According to lab measurements, Cu has a density of 8860 kg/m³.
In the laboratory, SnO2 (298 K) shows a density of 6850 kg/m³.
In the laboratory, Mg (approximate, rounded value) shows a density of 1700 kg/m³.
According to lab measurements, Ni (293 K) has a density of 8910 kg/m³.
According to lab measurements, Al (300 K) has a density of 2700 kg/m³.
In the laboratory, NaBr (298 K) shows a density of 3200 kg/m³.
According to lab measurements, KCr(SO4)2(H2O)12 (cubic, 298 K) has a density of 1830 kg/m³.
In the laboratory, Li2CO3 (solid near melting temperature) shows a density of 2110 kg/m³.
In the laboratory, Th shows a density of 11700 kg/m³.
In the laboratory, Gd (298 K) shows a density of 7900 kg/m³.
According to lab measurements, Ni (fcc) has a density of 8880 kg/m³.
In the laboratory, La2O3 (P63/mmc, hexagonal) shows a density of 6510 kg/m³.
According to lab measurements, H2O (P63/mmc, ice Ih, 273.15 K) has a density of 916 kg/m³.
According to lab measurements, Pr (hexagonal) has a density of 6780 kg/m³.
According to lab measurements, Y (polycrystal, 1200 K) has a density of 4320 kg/m³.
In the laboratory, H2 (solid) shows a density of 89 kg/m³.
In the laboratory, Zr (polycrystal, 300 K) shows a density of 6520 kg/m³.
In the laboratory, Mg (293 K) shows a density of 1740 kg/m³.
According to lab measurements, K has a density of 869 kg/m³.
In the laboratory, GaPO4 shows a density of 3570 kg/m³.
In the laboratory, (NH4)2HPO4 (293 K) shows a density of 1620 kg/m³.
In the laboratory, TiSi2 (orthorhombic) shows a density of 4150 kg/m³.